As measured, FeSiO3 (ferrosilite (orthorhombic pyroxene), adiabatic, 298 K) is found to have a bulk modulus of 101 GPa.